Reported measurements

| composition | unit cell, experimental |
|---|---|
| K14.2Na10.6Ba75.2Nb175.2O525.6 (tetragonal tungsten bronze) | a = 12.514 Å, c = 4.015 Å |
| Ca5(SiO4)2(SO4) (ternesite, orthorhombic, axis setting with c = 1018 pm) | a = 6.863 Å, b = 15.387 Å, c = 10.181 Å |
| Ca2Pu8(SiO4)6O2 (P63/m, apatite) | a = 9.561 Å, c = 7.028 Å |
| LaCl3(H2O)7 (pseudomonoclinic A-centred cell, Z=4, 298 K) | c = 12.3 Å |
| MnP (MnP type) | a = 5.26 Å, b = 3.17 Å, c = 5.92 Å |
| LuNiO3 (orthorhombic) | a = 5.117 Å, b = 5.499 Å, c = 7.356 Å |
| Cd0.7Zn0.3S (film, hexagonal, nanocrystalline, about 2 nm crystallites, single broad peak, along c) | c = 6.556 Å |
| Li1.5TiSb0.5O4 (spinel) | a = 8.35 Å |